{"formula": "CeB6 (cubic hexaboride, Richardson work function, hot cathode surface)", "source": "experimental", "work function [eV]": 2.59}
{"formula": "LaB6", "source": "experimental", "work function [eV]": 2.4}
{"formula": "Si ((111) face, cleaved surface, Fermi level pinned by surface states)", "source": "experimental", "work function [eV]": 4.85}
{"formula": "Tl (average of many determinations)", "source": "experimental", "work function [eV]": 3.7}